Values from experiment

composition, source, activation energy of diffusion [kcal/mol]
"Pu0.4Zr0.6 (εβ, intrinsic diffusion in a concentration gradient, for Zr, 973 to 1173 K)", experimental, 40
"Cu (for Co, 1116 to 1349 K)", experimental, 54.1
"Mo (bcc, for W)", experimental, 112.9
Cu (for Tl), experimental, 43
"Ag0.985Ge0.015 (polycrystal, for Ag, 973 to 1123 K)", experimental, 44
"Fe0.9533Mn0.0467 (polycrystal, fcc, for Ni)", experimental, 64.61
"Ag0.9917Sn0.0083 (for Ag, 973 to 1123 K)", experimental, 40.5
"Ni (chemical diffusion, 0-0.7 at.% Al, for Al, 1373 to 1553 K)", experimental, 64
"Au0.525Cd0.475 (for Au, 643 to 843 K)", experimental, 28.1
"Co0.56Ni0.26Cr0.18 (for Co, 1373 to 1623 K)", experimental, 64.2
"Cd (P63/mmc, hcp, for Cd, 383 to 556 K)", experimental, 19.3
"Zn (for In, in the basal plane, 544 to 686 K)", experimental, 19.6
"CoO (in air, for Co)", experimental, 38.4
Ag0.954Sb0.046 (for Ag), experimental, 28.8
"Tl (α, for Tl)", experimental, 22.7
"Cu0.72Zn0.28 (α, partial diffusion coefficient, for Cu, 973 to 1183 K)", experimental, 42.7